BaSn(PO₄)₂ is a wide-gap material. Its band gap is 3.65 eV. How wide is the band gap in lanthanum(III) phosphate (LaPO₄)? It's approximately 8.7 eV. What is the band gap of cobalt phosphosulphide? It is around 0.4 eV. The valence and conduction bands of silicon diphosphide (SiP₂) are separated by 2.0 eV.